Values from experiment

By experiment, one obtains for Na (150 K) a thermal conductivity of 140 W/(m K).

By experiment, one obtains for Mo (300 K) a thermal conductivity of 138 W/(m K).

By experiment, one obtains for ZrC0.903 (293 K) a thermal conductivity of 12 W/(m K).

By experiment, one obtains for Cu0.565Mn0.435 (332 K) a thermal conductivity of 13 W/(m K).